Experimental results

[experimental] Ca5Si6O16(OH)2 (clinotobermorite 9A MDO1): monoclinic angle β = 93 °
[experimental] NiP2 (powder, PdP2 type, mC12, C-centred setting): monoclinic angle β = 126 °
[experimental] ZnWO4 (sanmartinite): monoclinic angle β = 90 °
[experimental] MgSO4(H2O) (kieserite): monoclinic angle β = 116 °
[experimental] MnWO4 (huebnerite, 298 K): monoclinic angle β = 91 °
[experimental] BaLaTh(VO4)3 (monazite type): monoclinic angle β = 105 °
[experimental] (Lu0.707Y0.293)2SiO5 (Ce-doped, 298 K): monoclinic angle β = 122 °
[experimental] SnF2 (monoclinic, 293 K): monoclinic angle β = 110 °